Laboratory data

Zn (standard enthalpy of vaporization to monatomic gas at 298 K, 298 K) by measurement -> cohesive energy 130 kJ/mol
Au (Fm-3m, fcc, standard enthalpy of atomisation) by measurement -> cohesive energy 354.4 kJ/mol
Tb (sublimation enthalpy) by measurement -> cohesive energy 390 kJ/mol
Ir (atomization enthalpy at 298 K, not 0 K, 298 K) by measurement -> cohesive energy 669 kJ/mol
Rb (enthalpy of atomisation) by measurement -> cohesive energy 81 kJ/mol
As (enthalpy of atomisation) by measurement -> cohesive energy 302.5 kJ/mol
Au (enthalpy of atomization at 25 C, 298 K) by measurement -> cohesive energy 343 kJ/mol
Na (enthalpy of atomisation) by measurement -> cohesive energy 108 kJ/mol